Researchers measured CuInSe2 (I-42d, chalcopyrite, direct, approximate value) and found that its band gap is 1.0 eV.

When CdSnP2 (reflectance spectra, 300 K) is measured, the band gap is 1.2 eV.

Researchers measured Ta2O5 (approximate) and found that its band gap is 4.0 eV.

Researchers measured KCl and found that its band gap is 8.7 eV.

Researchers measured BaTi4O9 and found that its band gap is 3.7 eV.

Researchers measured ZnSe (298 K) and found that its band gap is 2.7 eV.

Researchers measured Cs2ZnSn3S8 (α, monoclinic) and found that its band gap is 2.8 eV.

When InN (P63mc, wurtzite, direct; value still under discussion) is measured, the band gap is 0.7 eV.

When Ba2.77Sb2.16SnS8 (orthorhombic) is measured, the band gap is 1.5 eV.

Researchers measured Al2O3 (film, atomic layer deposited, approximate value) and found that its band gap is 6.5 eV.

Researchers measured Hg3S2I2 and found that its band gap is 2.2 eV.

Researchers measured CoAs3 (Im-3, skutterudite, approximate) and found that its band gap is 0.1 eV.

When SiC (P63mc, 4H, indirect) is measured, the band gap is 3.3 eV.

Researchers measured ZnS (298 K) and found that its band gap is 3.7 eV.

Researchers measured Cd0.017Zn0.983O (P63mc, film, wurtzite) and found that its band gap is 3.2 eV.

When AlSb (indirect (Δ), 300 K) is measured, the band gap is 1.6 eV.

Researchers measured P (Cmce, black phosphorus, orthorhombic, resistivity and Hall effect) and found that its band gap is 0.3 eV.

When LiInSe2 (light polarised E parallel a, along a, 298 K) is measured, the band gap is 2.9 eV.

When CuFeO2 (delafossite, indirect, approximate) is measured, the band gap is 1.5 eV.

When B (R-3m, β-rhombohedral, indirect, 298 K) is measured, the band gap is 1.5 eV.

Researchers measured KGaSnSe4 (γ, cubic) and found that its band gap is 2.1 eV.

When NiS2 (Pa-3, vaesite) is measured, the band gap is 0.3 eV.

Researchers measured BaHgGeSe4 (orthorhombic) and found that its band gap is 2.5 eV.

When PbVTeO5F (orthorhombic) is measured, the band gap is 2.2 eV.

When Cu2O (yellow exciton series gap, 298 K) is measured, the band gap is 2.1 eV.

When CdTe (direct) is measured, the band gap is 1.6 eV.

Researchers measured PbO (Pbcm, massicot) and found that its band gap is 2.8 eV.

Researchers measured In2Te3 (indirect, 298 K) and found that its band gap is 1.0 eV.

When Zn5In2S8 (hexagonal) is measured, the band gap is 2.8 eV.

When CuAlSe2 (A exciton series limit, low temperature, exciton reflectivity, 10 K) is measured, the band gap is 2.8 eV.

When Si (amorphous, film, hydrogenated (a-Si:H)) is measured, the band gap is 1.7 eV.

When Cu3Ga5Se9 (reflectivity, 300 K) is measured, the band gap is 1.7 eV.